Measured properties

CdSe (acceptor, for excess Se) by measurement -> defect level above the valence band 14 kcal/mol
ZnSe (acceptor, for excess Se) by measurement -> defect level above the valence band 14 kcal/mol